| formula | bulk modulus [GPa], experimental |
|---|---|
| NaAlSi2O6 (C2/c, jadeite, isothermal, K' fixed at 5.0) | 125 |
| Si3N4 (ceramic) | 235 |
| CsI (from single-crystal elastic constants, 295 K) | 12.4 |
| Fe0.853Si0.147 (α (bcc), isothermal) | 174 |
| Ge (300 K) | 77.3 |
| TiO2 (P42/mnm, rutile, fit combined with static X-ray compression data) | 197 |
| TiBe12 (ceramic) | 136 |
| NaCl (halite) | 26.4 |
| Sn (tetragonal, isothermal) | 57 |
| Ru (hcp) | 320.8 |
| KCl (polycrystal, cubic, polycrystalline average calculated from single-crystal elastic data, 293 K) | 18 |
| GaSb (F-43m, zincblende, 300 K) | 56.35 |
| Ru (Reuss value from single-crystal elastic constants, 573 K) | 304.3 |
| Re | 370 |
| MgSiO3 (perovskite, isothermal, pressure derivative assumed 4, 298 K) | 260 |
| Ti45Zr20Be35 (amorphous) | 111.4 |
| Ca3Ga2Ge3O12 (Ia-3d, garnet, from measured elastic constants) | 165 |
| NbS2 | 57 |
| CdAl2S4 (tetragonal) | 44.6 |
| NaBSi3O8 (reedmergnerite, pressure derivative 4, 298 K) | 69.8 |
| MgSiO3 (high-pressure clinoenstatite, isothermal, uncertainty 17 GPa, 300 K) | 106.4 |
| FeS (P-62c, troilite, 298 K) | 82 |
| BeO (bromellite, isothermal) | 212 |
| Be | 117 |